Experimental results

formula, source, refractive index
"NaHIO3(OH)3(H2O) (at 1060 nm, in the basal plane, 298 K)", measured, 1.614
"BAs (F-43m, at 908 nm, zincblende)", measured, 3.04